| compound | melting point [°C], lab-measured |
|---|---|
| Al2O3 (R-3c, corundum) | 2040 |
| KBO2 (hexagonal) | 950 |
| CuCl2(H2O)2 (melts in its own water of crystallisation) | 110 |
| Mg3Sb2 (high-temperature modification (β)) | 1228 |
| K2GeF6 (hexagonal) | 730 |
| LiH (approximate, under hydrogen at about 7-18 kgf/cm2) | 692 |
| KF | 857 |
| CaSO4 (Cmcm, anhydrite) | 1460 |
| RbTiOPO4 | 1070 |
| K2FeCl4 | 374 |
| FeO | 1369 |
| MoF6 (at 406 mmHg) | 17.5 |
| UB2 (hexagonal, liquidus temperature) | 2440 |
| CaCl2(H2O)6 | 29.48 |
| CrCl3 (hexagonal) | 1152 |
| Al(BH4)3 | -65 |
| Ti5Si3 (P63/mcm, D8_8, Mn5Si3 type) | 2120 |
| Li2SO4 | 858 |
| LiReO4(H2O)2 | 87.5 |
| MnS (approximate) | 1600 |
| CoI2(H2O)2 | 100 |
| MgY (Pm-3m, CsCl type, incongruent, peritectic) | 935 |
| HfO2 (Fm-3m, fluorite) | 2780 |
| SrTiO3 (cubic) | 2080 |